Values from experiment

formula	magnetic order (lab-measured)
MnAu4 (ordered alloy)	ferromagnetic